According to lab measurements, CdCl2(H2O) (298 K) has a formation enthalpy of -688 kJ/mol.